Measured properties

Experiments find that ThN (fcc) has a melting point of 2820 °C.